Measurements on Fe0.92Zn0.08 (interdiffusion, for Zn, 1068 to 1169 K) yield an activation energy of diffusion of 232.9 kJ/mol. By experiment, one obtains for Pr7O12 (ι, for O, 1008 to 1138 K) an activation energy of diffusion of 77.205 kJ/mol. Measurements on Ni (for Ce, 973 to 1373 K) yield an activation energy of diffusion of 254 kJ/mol. By experiment, one obtains for W (for H, 1373 to 2673 K) an activation energy of diffusion of 37.7 kJ/mol. Measurements on Ir (for Ir, 2298 to 2937 K) yield an activation energy of diffusion of 438.3 kJ/mol. Measurements on Ag (for Ru) yield an activation energy of diffusion of 276 kJ/mol. Measurements on Mg2SiO4 (Pnma, forsterite, for Si) yield an activation energy of diffusion of 377 kJ/mol. By experiment, one obtains for Th (β, 25-200 ppm O, for O, 1713 to 1973 K) an activation energy of diffusion of 46.1 kJ/mol. By experiment, one obtains for Zn (for Cd, along c, 498 to 689 K) an activation energy of diffusion of 85.9 kJ/mol. By experiment, one obtains for Fe0.82V0.18 (polycrystal, paramagnetic range, for Fe, 1153 to 1473 K) an activation energy of diffusion of 258.3 kJ/mol. Measurements on Co0.938Ni0.062 (for Co, 1486 to 1641 K) yield an activation energy of diffusion of 305.2 kJ/mol. By experiment, one obtains for U (β, tetragonal, for U, 973 to 1028 K) an activation energy of diffusion of 175.8 kJ/mol.